Experimental results

Researchers measured Y3Fe5O12 (garnet) and found that its Curie temperature is 292 °C. Researchers measured CrO2 (P42/mnm, rutile) and found that its Curie temperature is 116 °C. When Fe2O3 (γ, heated in pure helium) is measured, the Curie temperature is 590 °C. Researchers measured Ni and found that its Curie temperature is 335 °C. When Ba2Co2Fe12O22 (hexagonal ferrite) is measured, the Curie temperature is 320 °C. Researchers measured Fe0.78Al0.22 and found that its Curie temperature is 680 °C. Researchers measured CuFe2O4 (spinel) and found that its Curie temperature is 410 °C. Researchers measured BaFe12O19 (magnetoplumbite) and found that its Curie temperature is 452 °C. Researchers measured Fe1.4Ti0.6O3 (α, titanohematite, rhombohedral) and found that its Curie temperature is 110 °C. When BaFe12O19 (ceramic, oriented magnet) is measured, the Curie temperature is 450 °C. Researchers measured Co77Cr12Zr11 (amorphous) and found that its Curie temperature is 360 °C. When Fe2O3 (film, maghemite (γ), epitaxial single-crystal film, vacancy disordered, directly observed) is measured, the Curie temperature is 470 °C. Researchers measured Y3Fe5O12 (Ia-3d, garnet) and found that its Curie temperature is 275 °C. When Fe40Pt60 (film, approximate, on MgO (100) substrate) is measured, the Curie temperature is 325 °C. Researchers measured Cu0.7Fe2.3O4 (spinel) and found that its Curie temperature is 445 °C. Researchers measured BaFe18O27 (P63/mmc, W-type hexaferrite) and found that its Curie temperature is 534 °C.